Laboratory data

| formula | saturation moment per atom [μB], lab-measured |
|---|---|
| Ni3Al | 0.0563 |
| Ba4Zn2Fe36O60 (U-type hexaferrite) | 0.593 |
| Co2FeAl (Fm-3m, L2_1, 4 K) | 1.32 |
| La2Co14B (4.2 K) | 1.2 |
| Fe0.822Pt0.178 (0 K) | 2.36 |
| NiFe2O4 (inverse spinel, 0 K) | 0.329 |
| Ba2Zn2Fe12O22 (R-3m, Y-type hexaferrite, 0 K) | 0.484 |
| Tb (extrapolated to 0 K) | 9.34 |
| MgRh1.5Fe0.5O4 (Fd-3m, polycrystal, spinel) | 0.0586 |
| EuO (crystals with Curie temperature 69.4 K) | 3.5 |
| Sr1.85Na0.07FeMoO6 (I4/m, polycrystal, double perovskite, tetragonal I4/m, 85.18% Fe/Mo order, Na content by ICP, 5 K) | 0.324 |
| UPdIn (P-62m, ZrNiAl type, square-up +-++- structure below 8.5 K) | 0.1 |